Measured properties

Ga0.96Mn0.04As (film, as-grown MBE, As2/Ga flux ratio 2, with As antisites and Mn interstitials) by measurement -> unit cell a = 5.664 Å
Al71.5Cu8.5Ru20 (1/0 cubic approximant) by measurement -> unit cell a = 7.7 Å
BC1.2N (cubic, C content uncertain by 0.2) by measurement -> unit cell a = 3.598 Å
Mn2Sb0.7As0.3 (powder, 298 K) by measurement -> unit cell a = 4.02 Å, c = 6.44 Å
CsSc(SO4)2(H2O)12 (Pa-3, powder, alum, 258 K) by measurement -> unit cell a = 12.51 Å
ZnO (P63mc, film, wurtzite, strained sprayed film on glass, 0.1 M precursor, 298 K) by measurement -> unit cell c = 5.189 Å
Bi4LaNb3O15 (Aurivillius m=1.5, orthorhombic) by measurement -> unit cell a = 5.469 Å, b = 5.471 Å
Ca8Na2.1K0.9Al19Si35O108(H2O)50 (R-3m, levyne) by measurement -> unit cell a = 13.338 Å, c = 23.014 Å
YCoO3 (orthorhombic) by measurement -> unit cell a = 5.143 Å, b = 5.434 Å, c = 7.373 Å
Co2.47Fe0.53Sn2S2 (trigonal, hexagonal axes) by measurement -> unit cell a = 5.367 Å, c = 13.206 Å
Ca4La6(SiO4)6O (P63/m, apatite) by measurement -> unit cell a = 9.635 Å, c = 7.134 Å
Zr2Cu (tetragonal) by measurement -> unit cell a = 4.545 Å, c = 3.724 Å
Pb2O(MoO4) (lanarkite type) by measurement -> unit cell a = 14.225 Å, b = 5.789 Å, c = 7.336 Å
UBr3(H2O)6 (monoclinic) by measurement -> unit cell a = 10.061 Å, b = 6.833 Å, c = 8.288 Å
Al (fcc, 298 K) by measurement -> unit cell a = 4.05 Å
Ho2Ni12P7 (P-6, Zr2Fe12P7 type) by measurement -> unit cell a = 9.063 Å, c = 3.673 Å
Gd2O2SO4 (powder, orthorhombic) by measurement -> unit cell c = 12.98 Å
La1.8Ba1.2CuO4.98 (P4/mbm, powder, tetragonal La2BaCuO5 type) by measurement -> unit cell a = 6.877 Å, c = 5.877 Å
La3Co (orthorhombic) by measurement -> unit cell a = 7.279 Å, b = 10.088 Å, c = 6.578 Å
Ba2CdCoAl2F14 (BaMnGaF7 type) by measurement -> unit cell a = 13.668 Å, b = 5.23 Å, c = 14.562 Å
Tl0.75Bi0.25Sr2CuO5 (P4/mmm, ceramic, tetragonal, quenched from 850 C, oxygen content 5±δ) by measurement -> unit cell a = 3.732 Å, c = 9.037 Å
Li2TiO3 (Fm-3m, NaCl type (B1)) by measurement -> unit cell a = 4.12 Å
KAl3Si3O10(OH)2 (muscovite, monoclinic mica) by measurement -> unit cell a = 5.203 Å, b = 8.995 Å, c = 20.03 Å
Sr4Fe6O13 (polycrystal, orthorhombic, air-sintered, oxygen content nominal, 298 K) by measurement -> unit cell a = 11.126 Å, b = 18.978 Å, c = 5.586 Å
TaGe2 (P6222, CrSi2 type) by measurement -> unit cell c = 6.737 Å
Na2Mn2Fe(VO4)3 (alluaudite type) by measurement -> unit cell a = 11.994 Å, b = 12.952 Å, c = 6.852 Å
ZnFe2O4 (Fd-3m, franklinite, spinel) by measurement -> unit cell a = 8.43 Å
TbB6 (Pm-3m, CaB6 type) by measurement -> unit cell a = 4.101 Å
AuSn4 (PtSn4 type) by measurement -> unit cell b = 6.48 Å
K2SO4 (β) by measurement -> unit cell a = 5.7 Å, b = 10.1 Å, c = 7.5 Å
HgBr2 (orthorhombic) by measurement -> unit cell a = 6.79 Å, b = 12.445 Å, c = 4.624 Å
RbNbTeO6 (Fd-3m, pyrochlore type) by measurement -> unit cell a = 10.25 Å